Values from experiment

formula	unit cell (measured)
LaMo6Se8 (R-3, rhombohedral, hexagonal axes)	a = 9.52 Å, c = 12 Å
LuNiGe (TiNiSi type)	a = 6.727 Å, b = 4.147 Å, c = 7.229 Å
GaN (bulk)	a = 3.185 Å, c = 5.187 Å
Pb4Y6(SiO4)6(OH)2 (P63/m, apatite)	a = 9.68 Å, c = 6.86 Å
KMg2Al5Si4O18 (polycrystal, cordierite, hexagonal cell, crystallised from glass at 950 C, 2 h, 298 K)	a = 9.811 Å, c = 9.47 Å
WBe2 (P63/mmc, MgZn2 type)	a = 4.437 Å, c = 7.274 Å
LaO0.86F0.14FeAs	a = 4.02 Å
AlCoCrCu0.5FeNi (polycrystal, bcc, as-cast)	a = 2.87 Å
YBa2Cu3O7 (orthorhombic, oxygen content given only as 7-x)	a = 3.823 Å, b = 3.886 Å
Cu2Se (berzelianite, approximately C1 type)	a = 5.84 Å
MgHg (Pm-3m, CsCl type)	a = 3.449 Å
Fe5HO8(H2O)4 (ferrihydrite)	a = 5.08 Å, c = 9.4 Å
Tl2Ba2Ca2Cu3O10 (2223, tetragonal)	a = 3.8 Å, c = 35.4 Å
Ga2PbGeS6 (orthorhombic)	b = 7.284 Å
Ga0.42Al0.58As	a = 5.658 Å
Mn (Fm-3m, γ, high-temperature phase)	a = 3.863 Å
Ta1.15S2 (R3m, 3R, composition approximate)	a = 3.31 Å, c = 18.2 Å
K3Na8Fe(SO4)6(NO3)2(H2O)6 (ungemachite)	a = 10.898 Å, c = 24.989 Å
N2 (P63/mmc, β)	a = 4.03 Å, c = 6.57 Å
DyNi12B6 (298 K)	a = 9.534 Å, b = 7.367 Å, c = 10.983 Å
Mo3Sb7 (powder)	a = 9.569 Å
Cu2Mg2(CO3)(OH)6(H2O)2 (callaghanite)	a = 8.24 Å, b = 11.8 Å, c = 10.06 Å
K22.9Al33.1Si26.3P12.6O144(H2O)42 (zeolite P-L (type L))	a = 18.75 Å, c = 15.03 Å
AuCu (P4/mmm, L1_0, face-centred tetragonal cell)	a = 3.98 Å
Sb2Te2Se (R-3m, tetradymite type)	a = 4.188 Å, c = 29.937 Å
LiMgP (fluorite)	a = 6.02 Å
PbSnS2 (teallite)	a = 11.419 Å, b = 4.09 Å, c = 4.266 Å
MoO3 (orthorhombic)	b = 13.94 Å
ScSi (CrB type)	a = 3.998 Å, b = 9.882 Å, c = 3.659 Å
Pb4(SO4)(CO3)2(OH)2 (macphersonite)	a = 10.383 Å, b = 23.05 Å, c = 9.242 Å
AlB12 (α, tetragonal, 300 K)	a = 10.158 Å, c = 14.27 Å
Cr7C3 (hP80, Cr7C3 type)	a = 14.01 Å, c = 4.532 Å